Values from experiment

Researchers measured Mo5Si3 (298 K) and found that its standard entropy is 208 J/(mol K).

Researchers measured Nd (hcp, 298 K) and found that its standard entropy is 71.1 J/(mol K).

Researchers measured PbCl2 (298 K) and found that its standard entropy is 136.1 J/(mol K).

Researchers measured Gd2O3 (monoclinic, 298 K) and found that its standard entropy is 151.88 J/(mol K).

When Cu3AsSe4 (298 K) is measured, the standard entropy is 325 J/(mol K).

Researchers measured FeWO4 (monoclinic) and found that its standard entropy is 132 J/(mol K).

When Sb2S3 (Pnma, stibnite, 298 K) is measured, the standard entropy is 182 J/(mol K).

Researchers measured CaSO4(H2O)0.5 (hemihydrate, 298 K) and found that its standard entropy is 130.5 J/(mol K).

When Ti8O15 (298 K) is measured, the standard entropy is 405.7 J/(mol K).

Researchers measured (ZrO2)0.8865(Y2O3)0.1135 (ceramic, cubic, assuming zero entropy at 0 K, 298.15 K) and found that its standard entropy is 57.46 J/(mol K).

When PbS (galena, 298.15 K) is measured, the standard entropy is 91.7 J/(mol K).

When ZnSiAs2 is measured, the standard entropy is 133.9 J/(mol K).

Researchers measured GaBr3 and found that its standard entropy is 167 J/(mol K).

Researchers measured CaSO4(H2O)0.5 (α, coarse crystals, 298 K) and found that its standard entropy is 130.5 J/(mol K).

Researchers measured Tl2Se (298 K) and found that its standard entropy is 173.7 J/(mol K).

Researchers measured CaI2 (298.15 K) and found that its standard entropy is 145.29 J/(mol K).